Fe0.78Al0.22 (bcc, partially ordered, annealed) by measurement -> saturation magnetisation 1.45 T
BaNiFe17O27 (W-type hexagonal ferrite, 293 K) by measurement -> saturation magnetisation 0.343 T
SrFe12O19 by measurement -> saturation magnetisation 0.459 T
Fe (saturation flux density, 99.8% purity, 300 K) by measurement -> saturation magnetisation 2.15 T